Values from experiment

composition	melting point (measured) [°C]
MgTi2O5	1652
AlP (F-43m, zincblende)	2530
CsAlSi2O6 (pollucite)	1900
SiBr2I2	38